Measured properties

In the laboratory, EuB6 (single-crystal value, equals c12/(c11+c12), along [100], 200 K) shows a Poisson's ratio of 0.092.
According to lab measurements, Cr (isotropic aggregate, 293 K) has a Poisson's ratio of 0.21.
According to lab measurements, SiO2 (quartz) has a Poisson's ratio of 0.077.
According to lab measurements, La0.67Ca0.33MnO3 (film, epitaxially strained film, from out-of-plane/in-plane strain ratio) has a Poisson's ratio of 0.38.